Values from experiment

FeNi3 (Fm-3m, disordered fcc (A1 type), disordered state) | measured | unit cell a = 3.554 Å